| compound | hyperfine field [T], experimental |
|---|---|
| FeO(OH) (feroxyhyte, one of two components, for Fe, 4.2 K) | 51 |
| BaFe12O19 (powder, hexaferrite, 4f1 site, for Fe, 300 K) | 49 |
| Fe65Al30Ga5 (Pm-3m, B2, mean of distribution, no external field, for Fe) | 16 |
| Li0.5Mg0.2Cr1.25Fe1.117O4 (ceramic, spinel, octahedral B site, for Fe, 77 K) | 50 |
| FeSn (P6/mmm, B35, saturation value, third group of sextets, for Fe) | 14 |
| Fe (dilute Tb-160 impurity implanted in Fe, high-field substitutional site, two-component fit, for Tb) | 380 |
| Er3Fe5O12 (garnet, tetrahedral d site, for Fe, 295 K) | 39 |
| Dy2Fe23B3 (24d site, sample listed as amorphous, for Fe, 298 K) | 32 |
| Eu0.7Y0.3MnO3 (Eu3+ site, induced field, approximate, extrapolated to 0 K, for Eu) | 4 |
| Pr2Fe14B (16k2 site, for Fe, 298 K) | 30 |
| Fe3B (powder, tetragonal, site 1; component in ball-milled powder mixture, for Fe, 298 K) | 28 |
| Fe3O4 (magnetite, sextet with isomer shift 0.27 mm/s, for Fe, 297 K) | 49 |